Values from experiment

Ba0.85Ca0.15Ti0.9Hf0.1O3 (ceramic, rhombohedral-tetragonal phase boundary) was studied experimentally, and its ferroelectric Curie temperature equals 80 °C. As measured, Bi0.67Pb0.33Fe0.67Ti0.33O3 (perovskite, approximate) is found to have a ferroelectric Curie temperature of 630 °C.